Laboratory data

composition, source, diffusion prefactor D0 [cm²/s]
"Sn (for Hg, along c, 447 to 499 K)", measured, 7.5
"Ni (dilute solute, chemical diffusion, for Ti)", measured, 0.86
W (for O), measured, 0.01
Al (for Si), measured, 2.02
"Si (intrinsic Si, neutral-vacancy component, for Sb)", measured, 0.214
"Fe (fcc, for Fe)", measured, 0.58
"Cu0.834Sn0.166 (polycrystal, for Cu, 811 to 998 K)", measured, 0.0083
"BeO (P63mc, wurtzite, for O, 1673 to 2173 K)", measured, 1.61e-06